By experiment, one obtains for B4C (R-3m, B4C type) a Knoop hardness of 3500 kgf/mm².
Measurements on LiF (Fm-3m, (110) face, rocksalt, along [1-10]) yield a Knoop hardness of 93 kgf/mm².
Measurements on GaP (F-43m, zincblende) yield a Knoop hardness of 850 kgf/mm².
By experiment, one obtains for NaNO3 (perpendicular to cleavage planes, 200 g load) a Knoop hardness of 19.2 kgf/mm².
By experiment, one obtains for Re (arc-melted button) a Knoop hardness of 135 kgf/mm².
Measurements on Al23O27N5 (ceramic, spinel) yield a Knoop hardness of 1950 kgf/mm².
Measurements on Se ((10-10) face, hexagonal, on prism planes, parallel to the chains) yield a Knoop hardness of 6 kgf/mm².
Measurements on SiC (0.5 kgf load) yield a Knoop hardness of 2320 kgf/mm².
Measurements on SiO2 (amorphous) yield a Knoop hardness of 470 kgf/mm².
By experiment, one obtains for MnS (Fm-3m, (001) face, rocksalt, along [110]) a Knoop hardness of 142 kgf/mm².
By experiment, one obtains for SiC (load 0.05 kgf) a Knoop hardness of 2580 kgf/mm².
Measurements on C (diamond, approximate value) yield a Knoop hardness of 7000 kgf/mm².
Measurements on BN (cubic) yield a Knoop hardness of 4000 kgf/mm².
By experiment, one obtains for ZrO2 (ceramic, 298 K) a Knoop hardness of 1000 kgf/mm².
By experiment, one obtains for Al2O3 (white fused abrasive grit, 100 g load) a Knoop hardness of 2122 kgf/mm².
Measurements on SiC (100 g load, black SiC) yield a Knoop hardness of 2960 kgf/mm².